Reported measurements

Fe2O3 (γ, defect spinel) by measurement -> magnetic order ferrimagnetic
Dy (below 90 K; spiral antiferromagnetic from 90 to 180 K) by measurement -> magnetic order ferromagnetic
U3O8 (orthorhombic) by measurement -> magnetic order antiferromagnetic
PrBa2Cu3O7 (Pr sublattice) by measurement -> magnetic order antiferromagnetic
YFeO3 (orthorhombic perovskite, G-type) by measurement -> magnetic order antiferromagnetic
ErAs (film, type II ordering, epitaxial layers in GaAs) by measurement -> magnetic order antiferromagnetic
PrBa2Cu3O6.4 (ceramic, tetragonal, Pr sublattice) by measurement -> magnetic order antiferromagnetic
TbMnO3 (incommensurate) by measurement -> magnetic order antiferromagnetic